Experimental results

SiC (ceramic, hot-pressed, Al-doped) | experimental | density 3.2 g/cm³
LiAlSi4O10 (petalite, mean specific gravity of gem material) | experimental | density 2.42 g/cm³
Pb2(SO4)F2 (grandreefite, monoclinic) | experimental | density 7 g/cm³
ZnI2 (cubic, 287.35 K) | experimental | density 4.666 g/cm³